Reported measurements

According to lab measurements, Mo0.298Re0.288Ru0.361Pd0.010Pt0.043 (P63/mmc, hcp, calorimetric) has a Debye temperature of 369 K.

In the laboratory, RbBr (Fm-3m, NaCl type) shows a Debye temperature of 135 K.